Reported measurements

composition	bulk modulus (measured) [GPa]
KF (Fm-3m)	31.8
LiCoO2	149.2
BaO (powder, isothermal)	66.2
Li (Im-3m, bcc)	11.8
ZnS (F-43m, zincblende)	82
LiI (cubic, from single-crystal elastic constants, 295 K)	18.8
Fe0.941O (wüstite, 298 K)	154
MgAl2O4 (adiabatic, isotropic average from single-crystal moduli, 750 K)	197.7
MnF2 (P42/mnm, rutile, isothermal, Hill average of single-crystal constants, 293 K)	89.1
BN (P63mc, wurtzite)	410
Ti (polycrystal, 99.0% Ti, annealed bar)	110
SiO2 (amorphous, 298 K)	36.05
Ce (Fm-3m, γ, from single-crystal elastic constants)	14.8
Al (isothermal, 298 K)	78.877
Al	73.8
InSe (R3m, γ)	24
Ta0.55Rh0.45 (amorphous)	247.5
BC5 (cubic, diamond-like)	335
AlN (P63mc, wurtzite)	208
Ne (solid)	1.1
ZnO (6-coordinate, high-pressure phase)	202.5
Al63.5Cu24.5Fe12 (icosahedral quasicrystal, 298 K)	143
Pb (Fm-3m, polycrystal, fcc)	44.7
Ca3Cr2(SiO4)3 (uvarovite, adiabatic)	162